Laboratory data

By experiment, one obtains for PbTiO3 (tetragonal to cubic transition, approximate) a ferroelectric Curie temperature of 490 °C.
Measurements on Pb3NiNb2O9 (perovskite) yield a ferroelectric Curie temperature of -150 °C.
Measurements on BaZr0.08Ti0.92O3 (ceramic, cubic-tetragonal transition, at 1 kHz) yield a ferroelectric Curie temperature of 99 °C.
Measurements on Sr0.5Ba0.5Nb2O6 (tungsten bronze) yield a ferroelectric Curie temperature of 121 °C.
Measurements on Pb(MgNb2)0.33333O3 (ceramic) yield a ferroelectric Curie temperature of -10 °C.
Measurements on Sb5O7I (Pc, 4MA (eta)) yield a ferroelectric Curie temperature of 182 °C.
Measurements on Bi0.48Na0.425K0.055Ba0.04TiO3 (ceramic, 001-textured 81%, Bi4Ti3O12 template) yield a ferroelectric Curie temperature of 310 °C.
By experiment, one obtains for LiNbO3 (trigonal, distorted ilmenite type) a ferroelectric Curie temperature of 1140 °C.
By experiment, one obtains for Ba0.94Ca0.06Ti0.93Hf0.07O3 (ceramic, rhombohedral-orthorhombic phase boundary) a ferroelectric Curie temperature of 98 °C.
By experiment, one obtains for K0.5Na0.5NbO3 (ceramic, perovskite, textured, F001 88%) a ferroelectric Curie temperature of 395 °C.
Measurements on BaTiO3 (ceramic, hot-pressed at 1100 C, 30 MPa, grain size 0.9 um) yield a ferroelectric Curie temperature of 107.5 °C.
Measurements on KTa0.63Nb0.37O3 (perovskite, approximate) yield a ferroelectric Curie temperature of 10 °C.